Laboratory data

Ge10Ir4Lu5 (tP38 (Co4Sc5Si10 type)) | measured | superconducting temperature 2.6 K
Tl2Ca2Ba2Cu3O10 (powder, aligned powder, prepared at 850 C in 1 atm O2) | measured | superconducting temperature 121.2 K
BSr2Ca4Cu5O13 (B-1245, synthesised under high pressure) | measured | superconducting temperature 85 K
ZrRu2 (Laves) | measured | superconducting temperature 1.8 K
Al2Pt | measured | superconducting temperature 0.55 K
MoRe3 (I-43m, A12) | measured | superconducting temperature 9.26 K
YBa2Cu3O7 (ceramic, bulk) | measured | superconducting temperature 90 K
LaNiPO (1111-type) | measured | superconducting temperature 3 K
Nb3Sn (A15, approximate value) | measured | superconducting temperature 18 K
TmMo6Se8 (R-3, Chevrel phase, rhombohedral) | measured | superconducting temperature 6.3 K
SrNiSn3 | measured | superconducting temperature 5 K
Nb3Ge (Pm-3n, A15, sharply quenched with excess Ge, near stoichiometric, approximate) | measured | superconducting temperature 17 K
In (zero magnetic field) | measured | superconducting temperature 3.4 K
AuIn2 (Au fcc / In sc) | measured | superconducting temperature 0.21 K
Nb (crystalline) | measured | superconducting temperature 9.3 K
AsPd5 | measured | superconducting temperature 0.46 K
Bi2Sr2CaCu2O8 (film, annealed film, mainly this phase) | measured | superconducting temperature 80 K
GdBa2Cu2.775Zn0.225O6.96 | measured | superconducting temperature 35 K
MgB2 (zero magnetic field) | measured | superconducting temperature 39 K
Ir7Ta13 (P42/mnm, D8b) | measured | superconducting temperature 1.2 K
CoHf2 (E9_3) | measured | superconducting temperature 0.56 K
Ca3Ge13Rh4 (cP40) | measured | superconducting temperature 2.1 K
TaSe2 | measured | superconducting temperature 0.15 K
YBa2Cu3O7 (Pmmm, Y123, oxygen content 7-δ) | measured | superconducting temperature 90 K